Measured properties

formula	work function (lab-measured) [eV]
Sr	2.24
Ag ((111) face)	4.6
Fe (mean of literature values)	4.36
Y2O3 (apparent, from Richardson plot, 1300 to 1600 K)	4.14
Cs	2.2
ThO2 (apparent (Richardson) work function)	2.57
Nb (Im-3m, (100) face, bcc)	4
InAs ((110) face, n-type)	4.9